composition, source, refractive index
Ga0.8Al0.2As (wavelength not stated; laser waveguide layer), experimental, 3.45
"NaKSO4 (at 589 nm, aphthitalite, in the basal plane)", experimental, 1.49
GeS (at 589 nm), experimental, 3.267
"K2La(NO3)5(H2O)2 (at 546.1 nm, greatest principal value)", experimental, 1.5682
"Fe (at 1060 nm, 298 K)", experimental, 3.81
"LiF (film, mean over transparent range 0.13-12 um)", experimental, 1.4
"LiNbO3 (at 1060 nm, congruently melting composition, slightly Li-deficient, along c, 297.65 K)", experimental, 2.1561
"CsNiF3 (at 589 nm, greatest principal value)", experimental, 1.5102
ZnS (at 10600 nm), experimental, 2.192
"Ni(OH)2 (P-3m1, at 589 nm, theophrastite, approximate, along c)", experimental, 1.76
"NH4NO3 (solid, least principal value)", experimental, 1.411
NaF (at 1014 nm), experimental, 1.3215